[experimental] SiO2 (amorphous, film, CO2-laser CVD at 250 C, 1.5 Torr silane): refractive index = 1.5
[experimental] Ni(NH3)4(SCN)2 (middle principal value): refractive index = 1.6
[experimental] NaAlSi3O8 (albite, average over directions, visible): refractive index = 1.5
[experimental] Ca(NO3)2(H2O)4 (at 589 nm, least principal value): refractive index = 1.5